ZnO (film, 1.3e+17 carriers per cm³, p-type, Sb-doped, 0.2 um epitaxial layer on Si, 298 K) by measurement -> hole mobility 28 cm²/(V s)
Si (Fd-3m, diamond, 300 K) by measurement -> hole mobility 505 cm²/(V s)